Laboratory data

Task: give the experimental result for Hf0.44Zr0.44Ti0.12CoSb0.8Sn0.2 (F-43m, polycrystal, half-Heusler, p-type, nanograined, hot-pressed).
Answer: Young's modulus 221 GPa

Q: What Young's modulus has been measured for CaF2?
A: 98.6 GPa.

Task: give the experimental result for Cu (polycrystal, hard-drawn).
Answer: Young's modulus 115 GPa

Q: What Young's modulus has been measured for SiO2 (quartz, X-cut)?
A: 78.3 GPa.

Q: What Young's modulus has been measured for Dy (293 K)?
A: 63 GPa.

Task: give the experimental result for UB4 (293 K).
Answer: Young's modulus 441.3 GPa

Q: What Young's modulus has been measured for GaP (F-43m, zincblende, isotropic polycrystal average)?
A: 142.9 GPa.

Task: give the experimental result for GaAs (F-43m, zincblende).
Answer: Young's modulus 120 GPa